- Ag2O (298 K): heat capacity (experimental) 66.8 J/(mol K)
- HfB2 (298 K): heat capacity (experimental) 49.45 J/(mol K)
- Be (approximate, at ordinary temperatures): heat capacity (experimental) 17.7 J/(mol K)
- TiCl3 (α, 298 K): heat capacity (experimental) 97.2 J/(mol K)
- NiCl2 (R-3m, 298 K): heat capacity (experimental) 71.68 J/(mol K)
- Zn (mean specific heat): heat capacity (experimental) 25.5 J/(mol K)
- Tc (298 K): heat capacity (experimental) 23.8 J/(mol K)
- PbSiO3 (298 K): heat capacity (experimental) 90 J/(mol K)
- TlCl (298 K): heat capacity (experimental) 51 J/(mol K)
- V2O3 (298 K): heat capacity (experimental) 103.3 J/(mol K)
- GeTe (298 K): heat capacity (experimental) 51.88 J/(mol K)
- HgCl2 (298 K): heat capacity (experimental) 76.9 J/(mol K)
- Eu (298 K): heat capacity (experimental) 26.82 J/(mol K)
- Sn (I41/amd, β (body-centered tetragonal), 295 K): heat capacity (experimental) 26.5 J/(mol K)
- Mo (from polynomial fit to data, 298.15 K): heat capacity (experimental) 24.107 J/(mol K)
- Ca3(BO3)2 (R-3c, 298 K): heat capacity (experimental) 187.9 J/(mol K)